compound, source, linear thermal expansion coefficient [10⁻⁶/K]
Si (293 to 1273 K), measured, 3.8
"LiYF4 (I41/a, scheelite, along c, 300 K)", measured, 10.05
"Mg2SiO4 (forsterite, 1273 K)", measured, 12
TiN (cubic), measured, 9.35